As measured, Co (Fm-3m, fcc, for Co) is found to have a hyperfine field of 21.69 T.

As measured, Ni2MnSb (Fm-3m, L21 full Heusler, for Sb, 4.2 K) is found to have a hyperfine field of 29.3 T.

Rb2FeO4 (for Fe, 2.8 K) was studied experimentally, and its hyperfine field equals 14.9 T.

As measured, Fe2O3 (hematite, for Fe, 297 K) is found to have a hyperfine field of 52 T.

As measured, YCo2Fe2B (6i2 site, for Fe, 78 K) is found to have a hyperfine field of 18.4 T.

As measured, Fe2O3 (γ (spinel), A site, for Fe, 298 K) is found to have a hyperfine field of 48.8 T.

Fe3(PO4)O3 (Fe(III)a site, 33.3% area, for Fe, 30 K) was studied experimentally, and its hyperfine field equals 44.3 T.

As measured, Fe0.72Al0.18Si0.1 (powder, bcc disordered, mean of distribution, mechanically alloyed 36 h, nanocrystalline, for Fe) is found to have a hyperfine field of 25.9 T.

Y3Fe5O12 (Ia-3d, garnet, a site, for Fe, 298 K) was studied experimentally, and its hyperfine field equals 48.5 T.

As measured, LaFeAsO (powder, for Fe, 4.2 K) is found to have a hyperfine field of 5.3 T.

GdFe2 (for Gd) was studied experimentally, and its hyperfine field equals 43 T.

Ca2AlFeO5 (powder, brownmillerite, magnetic site 2 (smaller field), for Fe, 298 K) was studied experimentally, and its hyperfine field equals 37.2 T.

As measured, (Fe0.8Ni0.2)4N (Pm-3m, powder, γ' perovskite-type, FeII site, for Fe, 4.2 K) is found to have a hyperfine field of 24.8 T.

TbMn6Sn5.4Ga0.6 (Sn-2d site, moments along c, for Sn, 12 K) was studied experimentally, and its hyperfine field equals 32.39 T.

As measured, Eu0.94Mo6S6.61 (Chevrel phase, below 0.1 K, for Eu) is found to have a hyperfine field of 27.3 T.

Fe3O4 (powder, spinel, octahedral B site, average of field distribution, fine co-precipitated powder, for Fe, 298 K) was studied experimentally, and its hyperfine field equals 43.4 T.